composition, source, formation enthalpy [kJ/mol]
"PbCl2 (cotunnite, 298 K)", experimental, -359.4
FeBr3 (298 K), experimental, -265
PtI4 (amorphous), experimental, -57
Al2Pu, experimental, -141.9
KF (298 K), experimental, -567.3
"ReSi (cubic, uncertainty 20.9 kJ/mol, 298 K)", experimental, -52.7
VOCl (orthorhombic), experimental, -609
Ni2Si, experimental, -148.1
Na2SO4 (298 K), experimental, -1385
"MgSO4(H2O)1 (amorphous, 298 K)", experimental, -1574.1
"Na2SO3 (P-3, 298 K)", experimental, -1100.8
"GeSe2 (mean of two discrepant calorimetric methods, uncertainty 12 kJ/mol, 298.15 K)", experimental, -93.2
VB2 (298 K), experimental, -203.76
GdF3 (298 K), experimental, -1699
LiCl(H2O)3 (298 K), experimental, -1311.3
NaNO3 (298 K), experimental, -468
Al2O3, experimental, -1646.7
CsI (298 K), experimental, -342
"Cr2(SO4)3 (R-3, hexagonal, 298 K)", experimental, -2950
Al4C3 (298 K), experimental, -207.28
B2S3 (298 K), experimental, -252
BeCl2 (298 K), experimental, -456.9
IrS2, experimental, -138
"Pb2SO5 (lanarkite, 298.15 K)", experimental, -1157.4